Measured properties

Experiments find that LiSrNiF6 (P-31c, LiCaAlF6 type) has a unit cell of a = 5.124 Å, c = 10.341 Å.
Experiments find that Mn (β, cubic, phase stable 727-1095 C) has a unit cell of a = 6.313 Å.
Experiments find that GdTe (Fm-3m, NaCl type, 298 K) has a unit cell of a = 6.139 Å.
Experiments find that MgSiO3 (clinoenstatite, 298 K) has a unit cell of a = 9.606 Å, b = 8.813 Å, c = 5.17 Å.
Experiments find that HfF4 (powder, monoclinic, cell setting with monoclinic angle 94.5 deg) has a unit cell of a = 9.45 Å, b = 9.84 Å, c = 7.62 Å.
Experiments find that Fe0.93O (wustite) has a unit cell of a = 4.292 Å.
Experiment gives NiZn (P4/mmm, L1_0, small primitive tetragonal cell) a unit cell of a = 2.76 Å, c = 3.22 Å.
Experiment gives CoMgSnO4 (Fd-3m, spinel) a unit cell of a = 8.642 Å.